The band gap is 0.23 eV for Ga0.2In0.8Sb, 1.35 eV for zinc gallium telluride (ZnGa2Te4), 1.82 eV for CuGa3Se5 and 2.41 eV for Gd4GaSbS9.